Values from experiment

When SnTe (8e+20 carriers per cm³, p-type, tunnelling) is measured, the temperature slope of the gap is -0.2 meV/K.
When Al2O3 is measured, the temperature slope of the gap is -1 meV/K.
When ZnS (direct gap) is measured, the temperature slope of the gap is -0.47 meV/K.
When AlAs (of the direct gap, not the fundamental indirect gap) is measured, the temperature slope of the gap is -0.52 meV/K.
Researchers measured In2Te3 (β, absorption, 82 to 295 K) and found that its temperature slope of the gap is -0.56 meV/K.
Researchers measured Ag3SbS3 (film, pyrargite) and found that its temperature slope of the gap is -0.8 meV/K.
When PbS is measured, the temperature slope of the gap is 0.52 meV/K.
Researchers measured Ga0.83In0.17As (polycrystal, direct gap, n-type, optical absorption) and found that its temperature slope of the gap is -0.6 meV/K.